Laboratory data

- LiBH4 (orthorhombic, for Li-B): bond length (measured) 2.5 Å
- Dy2O3 (for Dy-O): bond length (measured) 2.3 Å
- DyMn2O5 (Pbam, shortest Mn-O, axial bonds of MnO6 octahedron, for Mn-O, 298 K): bond length (measured) 1.9 Å
- W (Im-3m, bcc, listed as atomic diameter, for W-W): bond length (measured) 2.7 Å
- Fe(OH)2 (CdX2 type, for Fe-O): bond length (measured) 2.1 Å
- Th2CrN3 (Immm, U2CrN3 type, for Th-N): bond length (measured) 2.5 Å
- SbI3 (shorter of two Sb-I distances, for Sb-I): bond length (measured) 2.9 Å
- K2ReCl6 (for Re-Cl): bond length (measured) 2.4 Å
- CdSe (P63mc, wurtzite, one longer bond, for Cd-Se, along c): bond length (measured) 2.6 Å
- Ce (Fm-3m, fcc, Cu type, phase stable at room temperature, for Ce-Ce): bond length (measured) 3.6 Å
- CePt4Ge12 (filled skutterudite, for Ge-Ge): bond length (measured) 2.6 Å
- RbBr (for Rb-Br): bond length (measured) 3.4 Å